Measurements on Al2O3 (fibre or wire, along its axis) yield a Young's modulus of 379 GPa.

Measurements on SrF2 yield a Young's modulus of 85 GPa.

By experiment, one obtains for Ni (Fm-3m, fcc) a Young's modulus of 206.8 GPa.

By experiment, one obtains for NaCl (polycrystal, 98% dense) a Young's modulus of 36.5 GPa.

Measurements on Cu (polycrystal, electrodeposited foil, typical) yield a Young's modulus of 110 GPa.

By experiment, one obtains for Cu (polycrystal, fcc) a Young's modulus of 128.2 GPa.

Measurements on MgO (derived from single-crystal elastic compliances, along [100], 298 K) yield a Young's modulus of 248.2 GPa.

Measurements on Ti0.6971Nb0.2372Zr0.0483Ta0.0174 (polycrystal, β (bcc), solution treated, Ti-35Nb-7Zr-5Ta by mass%) yield a Young's modulus of 55 GPa.

By experiment, one obtains for C (diamond) a Young's modulus of 1141 GPa.

By experiment, one obtains for W (isotropic average from single-crystal elastic constants, 300 K) a Young's modulus of 410.1 GPa.

By experiment, one obtains for Al2O3 (ceramic, 293 K) a Young's modulus of 343 GPa.

By experiment, one obtains for C60 (298 K) a Young's modulus of 20 GPa.

By experiment, one obtains for MgO (cubic) a Young's modulus of 320 GPa.

By experiment, one obtains for MnAs (from measured elastic compliances, 1/s33, along c) a Young's modulus of 108 GPa.

Measurements on Mo (polycrystal, 99.95% pure, 0.45 mm rolled sheet, fully dense) yield a Young's modulus of 317 GPa.

Measurements on TiN (film) yield a Young's modulus of 250 GPa.

Measurements on Y3Al5O12 (Ia-3d, garnet, Nd-doped laser crystal, along [111]) yield a Young's modulus of 279.9 GPa.

Measurements on Ce yield a Young's modulus of 30 GPa.

Measurements on Al2O3 (ceramic, 99.5% pure, pressureless sintered, 3.90 g/cm3) yield a Young's modulus of 370 GPa.

By experiment, one obtains for Zn (maximum over crystal directions) a Young's modulus of 124 GPa.

Measurements on C (Fd-3m, diamond) yield a Young's modulus of 1210 GPa.

By experiment, one obtains for Mg (298 K) a Young's modulus of 44.1 GPa.

Measurements on Al2O3 (ceramic, >99% alumina, 293 K) yield a Young's modulus of 401 GPa.

Measurements on AlN (hexagonal) yield a Young's modulus of 330 GPa.